The accepted value for the bandgap of K₂SnAs₂S₆ is 1.89 eV. $E_g$(PdS) = 1.6 eV. Ga₄SnS₇ is a wide-gap material whose bandgap is around 3.1 eV. Tl₂Au₄S₃ is a semiconductor. Its bandgap is 1.63 eV.